[lab-measured] Cs2AgBiCl6 (indirect): band gap = 2.77 eV
[lab-measured] SnS2 (P-3m1, CdI2 type, indirect, forbidden transitions, optical absorption, 300 K): band gap = 2.07 eV
[lab-measured] SiC (6H, indirect, 300 K): band gap = 3.03 eV
[lab-measured] AlP (zincblende, indirect, T up to about 10 K, 10 K): band gap = 2.53 eV
[lab-measured] SbI3 (linear extrapolation to 0 K, 0 K): band gap = 2.49 eV
[lab-measured] SiO2 (crystalline SiO2, approximate): band gap = 8.8 eV
[lab-measured] Tb2O3: band gap = 3.0 eV
[lab-measured] GaAs (F-43m, zincblende): band gap = 1.5 eV
[lab-measured] C (diamond, CVD synthetic, 300 K): band gap = 5.47 eV
[lab-measured] Cr2O3 (R-3c, eskolaite): band gap = 3.5 eV
[lab-measured] CdS (bulk macrocrystals): band gap = 2.4 eV
[lab-measured] Cr2O3 (mostly optical): band gap = 3.3 eV
[lab-measured] Rb2Sn2S8 (α, monoclinic): band gap = 2.22 eV
[lab-measured] SnWO4 (β (cubic), direct, approximate): band gap = 2.7 eV
[lab-measured] InAs (298 K): band gap = 0.33 eV
[lab-measured] CdSe (F-43m, zincblende): band gap = 1.71 eV
[lab-measured] InP (F-43m, zincblende, direct, 77 K): band gap = 1.41 eV
[lab-measured] InP (direct, unstrained): band gap = 1.35 eV
[lab-measured] CuInSe2 (bulk material): band gap = 1.04 eV
[lab-measured] Gd3Ga3Al2O12 (Ia-3d): band gap = 5.9 eV
[lab-measured] CdTe (n-type): band gap = 1.4 eV
[lab-measured] ZnS (P63mc, wurtzite, direct): band gap = 3.91 eV
[lab-measured] ZnS (film, polycrystalline, chemical bath deposited, 0.20 M precursors): band gap = 3.38 eV
[lab-measured] Tl2Te3: band gap = 0.7 eV
[lab-measured] Ga0.5In0.5P (film, direct, partially ordered epilayer (sample C), PL peak, photoluminescence, 298 K): band gap = 1.86 eV
[lab-measured] C (diamond, 4.2 K): band gap = 5.48 eV
[lab-measured] Ga0.514In0.486P (film, direct, disordered, uncorrected PL peak energy, photoluminescence peak, 298 K): band gap = 1.9 eV
[lab-measured] VS4 (approximate): band gap = 1.0 eV
[lab-measured] Cu2O (film, direct, electrodeposited): band gap = 2.1 eV
[lab-measured] ZnSe (F-43m, zincblende, direct, 300 K): band gap = 2.71 eV
[lab-measured] C (Fd-3m, diamond, indirect, 300 K): band gap = 5.48 eV
[lab-measured] HgGa2S4 (indirect): band gap = 2.79 eV